Values from experiment

When Ca5(PO4)3F (at 589 nm, fluorapatite, along c) is measured, the refractive index is 1.6.